Values from experiment

## EuB5.93 (composition from chemical analysis)
Measured results
unit cell: a = 4.19 Å

## YbFe2 (Fd-3m, C15 Laves)
Measured results
unit cell: a = 7.24 Å

## EuFeTiO5
Measured results
unit cell: a = 7.47 Å, b = 8.67 Å, c = 5.83 Å

## KAl11O17 (β-alumina)
Measured results
unit cell: a = 5.58 Å, c = 22.67 Å

## ZrRh3 (Pm-3m, Cu3Au-type, zirconium-rich limit of homogeneity range)
Measured results
unit cell: a = 3.93 Å

## Pr3Fe62B14 (Im-3m, 298 K)
Measured results
unit cell: a = 12.34 Å

## FePS3
Measured results
unit cell: a = 5.95 Å, b = 10.3 Å

## As4O6 (Fd-3m, D6_1 type (cubic))
Measured results
unit cell: a = 11.05 Å

## Ag1.5Cu0.5Se (Fm-3m, fcc, 573 K)
Measured results
unit cell: a = 6.12 Å

## Al3Gd (P63/mmc, hexagonal)
Measured results
unit cell: a = 6.33 Å, c = 4.6 Å

## W2FeB2 (P4/mbm, U3Si2 type, high-temperature phase)
Measured results
unit cell: a = 5.69 Å, c = 3.16 Å

## Na2H(PO3)3 (triclinic)
Measured results
unit cell: a = 7.72 Å, b = 6.76 Å, c = 7.11 Å

## Ca2Ce3(CO3)5F3 (R3, röntgenite)
Measured results
unit cell: a = 7.13 Å, c = 69.4 Å

## Zr2Ni (Fd-3m, face-centred cubic, big-cube)
Measured results
unit cell: a = 12.27 Å

## K6Sn4(SO4)6Cl2 (P63, apatite)
Measured results
unit cell: a = 10.18 Å

## BaSnO3 (perovskite, cubic or pseudocubic perovskite cell)
Measured results
unit cell: a = 4.12 Å

## LaNi2B2C (I4/mmm, 298 K)
Measured results
unit cell: a = 3.79 Å

## UCu3.8Ga1.2 (P6/mmm, CaCu5 type)
Measured results
unit cell: a = 5.07 Å, c = 4.15 Å

## In2S3 (α, form below 300 C)
Measured results
unit cell: a = 5.38 Å

## TlBa2CaCu2O7 (Tl-1212)
Measured results
unit cell: a = 3.85 Å, c = 12.77 Å

## Na4Yb2Ge4O13
Measured results
unit cell: a = 14.45 Å, b = 5.6 Å, c = 15.35 Å

## NH4IO3 (III, 293 K)
Measured results
unit cell: a = 6.4 Å, b = 9.17 Å

## Kr (Fm-3m, fcc, 58 K)
Measured results
unit cell: a = 5.72 Å

## HgTi3 (Pm-3n, A15, gamma phase, listed for 540-760 C)
Measured results
unit cell: a = 5.19 Å